Laboratory data

By experiment, one obtains for La3Ni2B2N3 (synthesized at high pressure) a superconducting temperature of 15 K.

Measurements on Mo3Al yield a superconducting temperature of 0.58 K.

Measurements on La1.82Sr0.18CuO4 (tetragonal) yield a superconducting temperature of 38 K.

Measurements on Na2CsC60 (fcc, sample 1 of 2, same nominal composition) yield a superconducting temperature of 10.5 K.

By experiment, one obtains for Al a superconducting temperature of 1.196 K.

By experiment, one obtains for Bi1.7Pb0.3Sr2Ca2Cu3O10 (film, Bi-2223, zero resistance, annealed 24 h at 860 C, nominal composition) a superconducting temperature of 105 K.

Measurements on Zr2Rh yield a superconducting temperature of 11.2 K.

By experiment, one obtains for YbGa1.31Si0.69 (P6/mmm, polycrystal, AlB2 type, onset, 90% of resistivity at 3 K, zero field) a superconducting temperature of 1.89 K.

By experiment, one obtains for TaSe2 (2H) a superconducting temperature of 0.133 K.

Measurements on CeCoIn5 (P4/mmm, tetragonal, approximate value) yield a superconducting temperature of 2.3 K.

Measurements on AsV3 (Pm-3n, A15 (Cr3Si type)) yield a superconducting temperature of 0.2 K.

Measurements on TlBa2CuO5 (approximate) yield a superconducting temperature of 14 K.

By experiment, one obtains for TlSrLaCuO5 (P4/mmm, polycrystal, 1021 type, approximate onset, oxygen content 5+delta) a superconducting temperature of 40 K.

By experiment, one obtains for Lu1.2Mo6Se8 (Chevrel phase, upper end of transition width, zero pressure) a superconducting temperature of 6.2 K.

By experiment, one obtains for YBa2(Cu0.98Fe0.02)3O7 (transition midpoint) a superconducting temperature of 86.5 K.

By experiment, one obtains for MgB2 (polycrystal, from 99.99% amorphous boron) a superconducting temperature of 38.2 K.